Laboratory data

## Fe (unalloyed, along [111], 298 K)
Experimental results
saturation magnetostriction: -15.7 10⁻⁶

## Fe85B10Zr5 (amorphous)
Experimental results
saturation magnetostriction: 18 10⁻⁶

## Ni0.8Fe2.2O4 (spinel, along [111], 298 K)
Experimental results
saturation magnetostriction: -4 10⁻⁶

## Fe (bcc, saturation, along [111], 298 K)
Experimental results
saturation magnetostriction: -22.7 10⁻⁶